Values from experiment

In the laboratory, W2B (50 g load) shows a microindentation hardness of 2420 kgf/mm².

In the laboratory, Cu6Sn5 (η) shows a microindentation hardness of 365 kgf/mm².

According to lab measurements, SiO2 (quartz, approximate) has a microindentation hardness of 1220 kgf/mm².

According to lab measurements, Zr2Si (tetragonal) has a microindentation hardness of 1230 kgf/mm².

According to lab measurements, Al2O3 (α) has a microindentation hardness of 2160 kgf/mm².

In the laboratory, CeS ((100) face, 50 g load, cleavage plane) shows a microindentation hardness of 180 kgf/mm².

In the laboratory, WC (50 gf load) shows a microindentation hardness of 2400 kgf/mm².

According to lab measurements, Cr3C2 (50 gf load) has a microindentation hardness of 1300 kgf/mm².

According to lab measurements, CrB2 has a microindentation hardness of 1700 kgf/mm².

According to lab measurements, TaB (Cmcm, Bf, orthorhombic, 50 g load) has a microindentation hardness of 3130 kgf/mm².